Researchers measured Al2CrS4 (Fd-3m, spinel structure) and found that its unit cell is a = 9.9 Å.

When Cs3ZrF7 (face-centered cubic) is measured, the unit cell is a = 9.7 Å.

Researchers measured Ni3CO3(OH)4(H2O)4 (zaratite) and found that its unit cell is a = 6.16 Å.

Researchers measured NpFe2 (Fd-3m, C15 Laves (MgCu2 type)) and found that its unit cell is a = 7.14 Å.

Researchers measured Ni53Mn23.5Ga23.5 (polycrystal, 7M martensite, orthorhombic, as-spun ribbon, not annealed, 298 K) and found that its unit cell is a = 6.093 Å, b = 5.78 Å, c = 5.538 Å.

Researchers measured Ce0.8Gd0.2O1.9 (Fm-3m, powder, fluorite, hydrothermal synthesis) and found that its unit cell is a = 5.426 Å.

When ZrBr (rhombohedral) is measured, the unit cell is a = 3.5 Å.

Researchers measured S (face-centred orthorhombic) and found that its unit cell is a = 10.45 Å.

When Li3HfS3 is measured, the unit cell is b = 3.52 Å, c = 9.24 Å.

When BaRuO3 (9H layered hexagonal) is measured, the unit cell is a = 5.75 Å, c = 21.6 Å.

Researchers measured TmBr3 (R-3, trigonal) and found that its unit cell is a = 7.005 Å, c = 19.092 Å.

When ZnAgAs (C1) is measured, the unit cell is a = 5.9 Å.

When K2CrF5 (298 K) is measured, the unit cell is a = 7.37 Å, b = 12.84 Å, c = 19.6 Å.

Researchers measured K2Hg3Ge2S8 (α, orthorhombic) and found that its unit cell is b = 9.551 Å.

When KZnF3 (Pm-3m, cubic perovskite) is measured, the unit cell is a = 4.056 Å.

Researchers measured SrCO3 (aragonite) and found that its unit cell is a = 6.029 Å, b = 8.414 Å, c = 5.107 Å.

When La0.5Ca0.5MnO3 (orthorhombic perovskite, Pnma, 298 K) is measured, the unit cell is a = 5.418 Å, b = 7.642 Å, c = 5.428 Å.

Researchers measured CePO4 (monazite) and found that its unit cell is a = 6.79 Å, b = 7.04 Å, c = 6.47 Å.

Researchers measured SrCO3 (aragonite type, axes in printed order, longest first, not the Pnma setting) and found that its unit cell is a = 8.414 Å, b = 6.029 Å, c = 5.107 Å.

When CoSeO3(H2O)2 (powder, cobaltomenite, P21/n setting) is measured, the unit cell is a = 6.532 Å, b = 8.825 Å, c = 7.646 Å.

When Mg(NH3)6(BF4)2 (J1_1 type) is measured, the unit cell is a = 11.36 Å.

When IrSe2 (orthorhombic) is measured, the unit cell is a = 5.93 Å, b = 20.94 Å, c = 3.74 Å.

When Ti0.8Rh0.2 (Im-3m, β-Ti, annealed at 600 to 650 C) is measured, the unit cell is a = 3.178 Å.

When TiO2 (P42/mnm, rutile) is measured, the unit cell is a = 4.593 Å, c = 2.961 Å.

When CaHPO4 (triclinic) is measured, the unit cell is a = 6.906 Å, b = 6.634 Å, c = 8.577 Å.

Researchers measured Tl0.5Pb0.5Sr2CaCu2O7 and found that its unit cell is c = 12.147 Å.

When NH4N3 (orthorhombic, 298 K) is measured, the unit cell is a = 8.93 Å, b = 8.64 Å.

Researchers measured SiO2 (β-tridymite) and found that its unit cell is a = 5.046 Å, c = 8.256 Å.

Researchers measured Ag1.18Cu0.82S (mckinstryite) and found that its unit cell is a = 14.043 Å, b = 15.677 Å, c = 7.803 Å.

Researchers measured Na2Mg3Fe2Si8O22(OH)2 (magnesioriebeckite, I2/m cell setting, 298 K) and found that its unit cell is a = 10.04 Å, b = 18.02 Å, c = 5.28 Å.

When Al7Cu2Fe (P4/mnc, tetragonal, β(FeCu)) is measured, the unit cell is a = 6.336 Å, c = 14.879 Å.

Researchers measured Rh0.4Ta0.6 (P42/mnm, D8b) and found that its unit cell is a = 9.8 Å, c = 5.09 Å.